Table 8. Band-gap energy of some solids
Material	E_g (eV)
BAs	1.82
CrB	0
Bi4B2O9	3.02
B2LaRh3	0
Cr2B5	0
B12Y	0